Some typical values of the band gap are 2.34 eV for Cs2Sb2Sn3S10, 1.51 eV for K2Hg6S7, 3.29 eV for Na2Ga2GeS6 and 2.5 eV for EuCdGeS4.